| formula | unit cell, measured |
|---|---|
| U (α, oC4) | a = 2.86 Å |
| Sr15.33Ru5.67Nd8.67O40 (structure not determined, space group uncertain) | a = 5.71 Å, c = 18.15 Å |